composition & method & refractive index \\
\hline
K2SO4 (at 486 nm, least principal value) & experiment & 1.4976 \\